Measured properties

N2F4 (solid) by measurement -> melting point 105 K
Te (trigonal) by measurement -> melting point 722.66 K
H2 (hex) by measurement -> melting point 14 K
CaMg2 by measurement -> melting point 990 K
CSe2 by measurement -> melting point 229.47 K
PbS by measurement -> melting point 1390 K
PbTe by measurement -> melting point 1193 K
Te by measurement -> melting point 722.9 K
Ni (polycrystal, commercial-purity Nickel 200) by measurement -> melting point 1726 K
Ar (solid, freezing temperature at 1 atm) by measurement -> melting point 83.9 K
CuZn by measurement -> melting point 1148 K
CaSiO3 by measurement -> melting point 1810 K
ZnSb (Pbca, orthorhombic) by measurement -> melting point 819 K
Ga2S3 (congruent) by measurement -> melting point 1363 K
As2Te3 (P21/c) by measurement -> melting point 635 K
COF2 by measurement -> melting point 161.89 K
La2O3 by measurement -> melting point 2539 K
KTeCl3 by measurement -> melting point 781 K
TaC (fcc) by measurement -> melting point 4155 K
Ta3Si (PTi3 type) by measurement -> melting point 2613 K
AgCuSe (incongruent, peritectic) by measurement -> melting point 1033 K
Ac by measurement -> melting point 1370 K
PbCl2 by measurement -> melting point 774 K
Pu2C3 (bcc, incongruent, peritectic to liquid + PuC2) by measurement -> melting point 2323 K